Values from experiment

Measurements on CdIn2S4 yield a refractive index of 2.55. Measurements on Dy2O3 (film, at 290 nm, substrate at 350 C) yield a refractive index of 2. Measurements on RbUF5 (least principal value) yield a refractive index of 1.512. Measurements on VF3 (at 589 nm, middle principal value) yield a refractive index of 1.536. By experiment, one obtains for Al2O3 (R-3c, at 589 nm, corundum, ruby, Cr-doped) a refractive index of 1.76. Measurements on SiC (P63mc, at 467 nm, 4H, along c) yield a refractive index of 2.7771. By experiment, one obtains for NH4NO3 (at 589 nm, tetragonal, stable 84 to 125 C, along c) a refractive index of 1.585. Measurements on SiO2 (amorphous, silica glass, average index) yield a refractive index of 1.458. By experiment, one obtains for Sb2O3 (at 589.6 nm, orthorhombic (valentinite), least principal value) a refractive index of 2.18. Measurements on BiAsO4 (at 589 nm, rooseveltite, middle principal value) yield a refractive index of 2.15. By experiment, one obtains for ZrSiO4 (at 589 nm, zircon, high type, along c) a refractive index of 1.984. Measurements on Al2O3 (R-3c, at 450 nm, sapphire, along c) yield a refractive index of 1.773. Measurements on NaF (long-wavelength limit, n infinity) yield a refractive index of 1.32. Measurements on KBr (Fm-3m, n infinity, electronic limit, no wavelength) yield a refractive index of 1.537. By experiment, one obtains for MgB6O10(H2O)5 (Pbca, at 589 nm, aksaite, least principal value) a refractive index of 1.472. Measurements on Mn7Al4(SO4)2(OH)22(H2O)8 (at 589 nm, shigaite, in the basal plane) yield a refractive index of 1.546. Measurements on Ca5(PO4)3F (P63/m, at 589 nm, fluorapatite, Czochralski-grown, about 5% CaF2 deficient, in the basal plane) yield a refractive index of 1.637. Measurements on (MgSO4)4(H2O)5 (at 589 nm, least principal value) yield a refractive index of 1.512. Measurements on SrSO4 (at 589 nm, celestine, middle principal value, 803 K) yield a refractive index of 1.6159. By experiment, one obtains for CaCO3 (R-3c, at 687 nm, calcite, in the basal plane) a refractive index of 1.653. By experiment, one obtains for Fe5(PO4)4(OH)2(H2O)2 (at 589 nm, giniite, middle principal value) a refractive index of 1.803. Measurements on Na2SO4 (at 589 nm, thenardite) yield a refractive index of 1.476. By experiment, one obtains for Ca3Al2(SiO4)3 (at 589 nm, grossular, natural mineral) a refractive index of 1.7438. Measurements on Ca0.82Ce0.24Nb0.90Ta0.62Ti0.50O6 (Pnma, at 589 nm, vigezzite, least principal value) yield a refractive index of 2.14. Measurements on K0.95Li0.05Ta0.40Nb0.60O3 (at 633 nm, tetragonal perovskite, poled along [001], in the basal plane, 298 K) yield a refractive index of 2.267. By experiment, one obtains for Ba2NaNb5O15 (Cmm2, at 457.9 nm, orthorhombic tungsten bronze, least principal value, 303 K) a refractive index of 2.2931. By experiment, one obtains for CuAl6(PO4)4(OH)8(H2O)4 (at 589 nm, turquoise, massive, single value) a refractive index of 1.62. Measurements on CuAl6(PO4)4(OH)8(H2O)4 (at 589 nm, turquoise, least principal value, 298 K) yield a refractive index of 1.61. Measurements on CaAl2Si7O18(H2O)7 (stellerite, single listed index) yield a refractive index of 1.492. Measurements on KH2PO4 (along c) yield a refractive index of 1.47. Measurements on SiO2 (at 589 nm, γ-tridymite, greatest principal value) yield a refractive index of 1.481. By experiment, one obtains for ZnS (film, evaporated film, representative value) a refractive index of 2.3.